Values from experiment

Researchers measured KRuO4 (relative to ruthenium metal, for Ru) and found that its isomer shift is 0.82 mm/s. Researchers measured IF5 (129I, relative to ZnTe, for I, 90 K) and found that its isomer shift is 3 mm/s. When Li13Sn5 (relative to BaSnO3, 1a site, for Sn, 298 K) is measured, the isomer shift is 1.86 mm/s. When Fe2O3 (alpha, relative to stainless steel, for Fe, 300 K) is measured, the isomer shift is 0.5 mm/s. Researchers measured FeTiO3 (R-3, ilmenite, against metallic iron at room temperature; ilmenite in lunar rock, for Fe, 295 K) and found that its isomer shift is 1.06 mm/s. When Fe0.918C0.082 (martensite, against alpha-Fe; Fe with third-neighbour C, virgin martensite, for Fe, 80 K) is measured, the isomer shift is 0.066 mm/s. When YbAl3 (170Yb, relative to YbAl2, for Yb) is measured, the isomer shift is 0.1 mm/s. When SrFe12O19 (powder, hexagonal ferrite, against 57Fe in Rh; octahedral 2a site, for Fe, 298 K) is measured, the isomer shift is 0.2 mm/s. When (NH4)2TeCl6 (relative to 125I(Cu) source, for Te, 78 to 80 K) is measured, the isomer shift is 1.95 mm/s. Researchers measured Fe2O3 (R-3c, hematite, relative to Fe metal, for Fe, 300 K) and found that its isomer shift is 0.36 mm/s. Researchers measured Y3Al0.4Cr0.4Fe4.2O12 (Ia-3d, powder, garnet, against α-Fe at room temperature; tetrahedral (d) site, for Fe, 298 K) and found that its isomer shift is 0.14 mm/s. When FeCl2(H2O)2 (relative to iron metal, for Fe, 298 K) is measured, the isomer shift is 0.99 mm/s. When FeS2 (Pa-3, pyrite, relative to Fe metal, for Fe) is measured, the isomer shift is 0.303 mm/s. When FeAs2 (Pnnm, löllingite, against metallic iron, for Fe) is measured, the isomer shift is 0.314 mm/s. Researchers measured SnO2 (P42/mnm, rutile, crystalline; relative to CaSnO3 at room temperature, for Sn, 300 K) and found that its isomer shift is -0.02 mm/s. When MnTiO3 (II, relative to Fe metal; dilute Fe probe, for Fe, 4.2 K) is measured, the isomer shift is 1.2 mm/s. Researchers measured Co3O4 (B site, vs alpha-Fe, 57Co-doped source, emission sign convention (opposite to absorber), for Fe, 298 K) and found that its isomer shift is -0.53 mm/s. Researchers measured Fe3O4 (powder, magnetite, relative to alpha-Fe; B (octahedral) site; slightly oxidized, about Fe2.94O4, for Fe, 298 K) and found that its isomer shift is 0.668 mm/s. Researchers measured Fe0.942C0.058 (martensite, vs alpha-Fe; Fe nearest neighbour to octahedral C, for Fe, 298 K) and found that its isomer shift is -0.08 mm/s. Researchers measured Na0.26Ca0.74Al1.74Si2.26O8 (plagioclase, against metallic iron at 295 K, trace Fe2+, sample heated at 1000 C, for Fe, 295 K) and found that its isomer shift is 1.13 mm/s. When Fe2O3 (R-3c, powder, hematite, relative to alpha-Fe at room temperature; in milled and annealed mixture, for Fe, 298 K) is measured, the isomer shift is 0.32 mm/s. Researchers measured FeOOH (goethite, relative to metallic iron, natural goethite in chert, for Fe, 298 K) and found that its isomer shift is 0.377 mm/s. When Te (film, relative to CuI; 129I from implanted 129mTe; as-deposited Au/Te/Au/GaAs layer, for I, 4 K) is measured, the isomer shift is 1.19 mm/s. When AuTm (against Pt source; phase with quadrupole splitting, for Au, 4.2 K) is measured, the isomer shift is 7.58 mm/s.